Reported measurements

Researchers measured NbC (fcc, 298 K) and found that its formation enthalpy is -140.6 kJ/mol.
When CdSO4 (rhomb, 298 K) is measured, the formation enthalpy is -934.3 kJ/mol.
Researchers measured RbF (298 K) and found that its formation enthalpy is -553.4 kJ/mol.
Researchers measured SnCl2 (rhombic, 298 K) and found that its formation enthalpy is -331 kJ/mol.
Researchers measured CaF2 (298 K) and found that its formation enthalpy is -1228.1 kJ/mol.
Researchers measured MnSi1.7 (tetragonal, 298 K) and found that its formation enthalpy is -75.7 kJ/mol.
When Zn3N2 (298 K) is measured, the formation enthalpy is -24 kJ/mol.
Researchers measured HgBr2 (orthorhombic, 298.15 K) and found that its formation enthalpy is -175.5 kJ/mol.
When TlCl3(H2O)4 (Pnma, orthorhombic, 298 K) is measured, the formation enthalpy is -1538 kJ/mol.
Researchers measured BaF2 (Fm-3m, fluorite) and found that its formation enthalpy is -1209 kJ/mol.
When Sm2O3 is measured, the formation enthalpy is -1810 kJ/mol.
Researchers measured TiO (α, 298 K) and found that its formation enthalpy is -542.66 kJ/mol.